Laboratory data

| composition | standard entropy [cal/(mol K)], measured |
|---|---|
| CdBr2 (298 K) | 32 |
| PbO (yellow, I) | 16.6 |
| NbC0.980 (S(298.15 K) - S(0 K), zero-point entropy not included, 298.15 K) | 8.29 |
| TiO (II, 298 K) | 8.31 |
| Na2SO4 (Fddd, thenardite, 298.15 K) | 35.73 |
| K2Cr2O7 (298 K) | 69 |
| Tl (α, 298 K) | 15.4 |
| TlNO3 (298 K) | 38.4 |
| ZrF4 (α, 298 K) | 25.024 |
| SrF2 (298 K) | 19.6 |
| Li2TiO3 (298 K) | 21.93 |
| NiMoO4 (298 K) | 29.5 |
| As2O3 (Fd-3m, arsenolite, 298 K) | 25.9 |
| MnS (green, 298 K) | 19.2 |
| CuSO4 (298.1 K) | 25.3 |
| SiO2 (chalcedony, 298 K) | 9.88 |
| FeCl3 (R-3, BiI3 type, 298 K) | 34.019 |
| MgO (microcrystalline, 298 K) | 6.67 |
| EuS (298 K) | 21.89 |
| Nd2O3 | 36.9 |
| La2O3 (298 K) | 30.4 |
| CaWO4 (I41/a, scheelite, 298 K) | 30.2 |
| Tl2O (298 K) | 30 |
| MgAl2O4 (spinel, 298 K) | 19.25 |
| Fe3O4 (magnetite, 298 K) | 36.03 |
| Ca2SiO4 (298 K) | 28.8 |
| Pr (hexagonal) | 17.45 |
| MoO3 (molybdite, 298 K) | 18.58 |
| CaO (lime, 298 K) | 9.5 |
| Al2SiO5 (Pnma, sillimanite, 298 K) | 22.99 |
| Fe (298 K) | 6.71 |
| TiBr3 (R-3, BiI3 type, 298 K) | 42.2 |